Reported measurements

Cu (mean specific heat) by measurement -> heat capacity 24.8 J/(mol K)
CuI (298 K) by measurement -> heat capacity 54.18 J/(mol K)
Ca3N2 (298 K) by measurement -> heat capacity 113 J/(mol K)
FeS2 (323 K) by measurement -> heat capacity 64.2 J/(mol K)
Sb2S3 (298 K) by measurement -> heat capacity 117.74 J/(mol K)
Ce (mean over the range, 293 to 373 K) by measurement -> heat capacity 29.9 J/(mol K)
Th (mean over the range, 273 to 373 K) by measurement -> heat capacity 27.2 J/(mol K)
Os (mean over the temperature range, 292 to 371 K) by measurement -> heat capacity 24.7 J/(mol K)